In the laboratory, Sb (rhombohedral) shows a heat capacity of 24 J/(mol K).
In the laboratory, La (P63/mmc, hcp, 298 K) shows a heat capacity of 26 J/(mol K).
According to lab measurements, Ca3Al2Si3O12 (grossular, from fit to calorimetric data, 298 K) has a heat capacity of 333 J/(mol K).
In the laboratory, Cu (Fm-3m, A1 (fcc), 298 K) shows a heat capacity of 25 J/(mol K).
According to lab measurements, As2O3 (Fd-3m, arsenolite, 298 K) has a heat capacity of 96 J/(mol K).
In the laboratory, RbF (Fm-3m, rock-salt, 298 K) shows a heat capacity of 51 J/(mol K).
According to lab measurements, S (orthorhombic, room temperature or 0-100 C mean) has a heat capacity of 24 J/(mol K).
In the laboratory, TaC0.84 (ordered, ordered carbon vacancies, 300 K) shows a heat capacity of 36 J/(mol K).
According to lab measurements, Cu (Regnault 1840s value) has a heat capacity of 25 J/(mol K).
According to lab measurements, W (mean value from 0 C) has a heat capacity of 25 J/(mol K).
According to lab measurements, Re (P63/mmc, hcp, 298 K) has a heat capacity of 27 J/(mol K).
According to lab measurements, Zn (293 K) has a heat capacity of 25 J/(mol K).
According to lab measurements, Ca3Fe2Si3O12 (Ia-3d, andradite, from fitted Cp equation, 298 K) has a heat capacity of 352 J/(mol K).
According to lab measurements, GaAs (298 K) has a heat capacity of 46 J/(mol K).
According to lab measurements, Cu (high purity) has a heat capacity of 24 J/(mol K).
In the laboratory, PrNi2 (298.15 K) shows a heat capacity of 78 J/(mol K).